Experimental results

Ce (given as specific gravity) was studied experimentally, and its density equals 6.77 g/cm³.
As measured, TaN (hexagonal, 298 K) is found to have a density of 13.7 g/cm³.
W0.802Re0.198 (293 K) was studied experimentally, and its density equals 19.5 g/cm³.
Na2Fe(CN)5NO(H2O)2 (298 K) was studied experimentally, and its density equals 1.687 g/cm³.
Cu2Fe2(AsO4)2(OH)4(H2O) (P21/m, chenevixite, X-ray density) was studied experimentally, and its density equals 4.594 g/cm³.
Ca3Al2Si3O12 (grossular garnet, specific gravity) was studied experimentally, and its density equals 3.61 g/cm³.
Ta2O5 (amorphous, film, ion beam sputtered, DIBS coater) was studied experimentally, and its density equals 6.9 g/cm³.
As measured, Fe3Si2O5(OH)4 (P31m, greenalite, calculated from X-ray cell) is found to have a density of 3.15 g/cm³.